Experimental results

compound & method & superconducting temperature [K] \\
\hline
Bi2Sr2Ca2Cu3O10 (orthorhombic Bi-2223) & experiment & 115 \\
GdBa2Cu3O6.95 (orthorhombic 123, approximate, value for the 123 family) & experiment & 90 \\
Nb0.88V0.12 & experiment & 5.7 \\
Tl2Ba2Ca2Cu3O10 (midpoint, almost single-phase, Ca-rich Tl-poor nominal composition, oxygen content 10-delta) & experiment & 128 \\
Re2Zr & experiment & 5.9 \\
N0.90Nb0.114Ti0.886 & experiment & 10.1 \\
La3Co (Al3Ni type, oP16) & experiment & 4.01 \\
Nb3Sn (sintered powder, 75 at.% Nb) & experiment & 18 \\
V & experiment & 5.3 \\
YBa2Cu3O7 (orthorhombic, oxygen content 7-x, x small) & experiment & 90 \\
Cr3Ir (Pm-3n, A15) & experiment & 0.17 \\
HgBa2CuO4 (excess oxygen) & experiment & 93 \\